## Kr (solid, Frenkel exciton, gap minus lowest exciton energy)
Lab-measured results
exciton binding energy: 1.5 eV

## AgBr (direct exciton, from absorption line-shape analysis, 4.2 K)
Lab-measured results
exciton binding energy: 0.16 eV

## InAs
Lab-measured results
exciton binding energy: 0.0017 eV

## KCl (n=1, hydrogenic series fit, 78 K)
Lab-measured results
exciton binding energy: 0.943 eV

## Ge (direct exciton at K = 0, approximate)
Lab-measured results
exciton binding energy: 0.0015 eV